Measurements on Co2MnGa (Heusler) yield a Curie temperature of 694 K. By experiment, one obtains for Ni50.6Mn28.1Ga21.3 (polycrystal, annealed microwire, average composition, Mn graded by about 1 at.%) a Curie temperature of 365 K.